{"formula": "WSi2", "source": "experimental", "microindentation hardness [GPa]": 11}
{"formula": "Se (gray)", "source": "experimental", "microindentation hardness [GPa]": 0.35}
{"formula": "Al2O3 (R-3c, α (corundum))", "source": "experimental", "microindentation hardness [GPa]": 21}
{"formula": "Mg2Si (Fm-3m, 1 h loading time, 573 K)", "source": "experimental", "microindentation hardness [GPa]": 1.8}
{"formula": "W (Berkovich indenter, 2 N load)", "source": "experimental", "microindentation hardness [GPa]": 3.7}
{"formula": "WC (2003 K)", "source": "experimental", "microindentation hardness [GPa]": 0.45}
{"formula": "PrB6 (load 1 N, 298 K)", "source": "experimental", "microindentation hardness [GPa]": 24}
{"formula": "CoB2 (0.5 N load, 298 K)", "source": "experimental", "microindentation hardness [GPa]": 25}